Cd0.7Mn0.3Te (F-43m, zincblende) | measured | elastic constant C12 36 GPa
Al (300 K) | measured | elastic constant C12 60.7 GPa
Cu (523 K) | measured | elastic constant C12 120.1 GPa
Pt (Fm-3m, fcc, 298 K) | measured | elastic constant C12 250.7 GPa
Fe2SiO4 (fayalite, 300 K) | measured | elastic constant C12 95.7 GPa
SiO2 (quartz) | measured | elastic constant C12 6.7 GPa
Ti (P63/mmc, α, hexagonal close-packed, adiabatic, 298 K) | measured | elastic constant C12 92 GPa
W | measured | elastic constant C12 206 GPa
Mg2SiO4 (orthorhombic) | measured | elastic constant C12 63.9 GPa
CsI (Pm-3m, cesium chloride) | measured | elastic constant C12 7.1 GPa
Ag2Al (hcp) | measured | elastic constant C12 84.7 GPa
NaCl (298 K) | measured | elastic constant C12 12.88 GPa
K2.89Li1.55Nb5.11O15 (tetragonal) | measured | elastic constant C12 74 GPa
PbTe (100 K) | measured | elastic constant C12 4.81 GPa
KMg3AlSi3O10(OH)2 (phlogopite, natural crystal, monoclinic treated as hexagonal, 298 K) | measured | elastic constant C12 30.2 GPa
NiZr2 (tetragonal, 293 K) | measured | elastic constant C12 128.2 GPa
TiO2 (tetragonal 4/mmm) | measured | elastic constant C12 176 GPa
ZnS (F-43m, zincblende, 300 K) | measured | elastic constant C12 65.3 GPa
BiB3O6 (α, 298 K) | measured | elastic constant C12 61 GPa
Ge (cubic, 298 K) | measured | elastic constant C12 48.23 GPa
LiNbO3 (trigonal, 298 K) | measured | elastic constant C12 53 GPa
ZnS (cubic, 293 K) | measured | elastic constant C12 65.3 GPa
SrF2 | measured | elastic constant C12 45 GPa
CaF2 (298 K) | measured | elastic constant C12 47 GPa